Reported measurements

Sb (mean over the range, 273 to 373 K) | experimental | heat capacity 25.5 J/(mol K)
NH4H2AsO4 (298 K) | experimental | heat capacity 151.2 J/(mol K)
ZnS (F-43m, zincblende, mean over 0-100 C, 273 to 373 K) | experimental | heat capacity 46.72 J/(mol K)
Na2SO4(H2O)10 (298 K) | experimental | heat capacity 575.7 J/(mol K)
Na2Ti2O5 (298 K) | experimental | heat capacity 174.3 J/(mol K)
HgO (273 K) | experimental | heat capacity 44 J/(mol K)
Al(OH)3 (gibbsite, 298.15 K) | experimental | heat capacity 91.7 J/(mol K)
B (R-3m, β-B, 298 K) | experimental | heat capacity 11.2 J/(mol K)
KBrO3 (298 K) | experimental | heat capacity 105.2 J/(mol K)
Al (pure, 298 K) | experimental | heat capacity 24 J/(mol K)
Pb3O4 (298 K) | experimental | heat capacity 146.86 J/(mol K)
Sb | experimental | heat capacity 25.86 J/(mol K)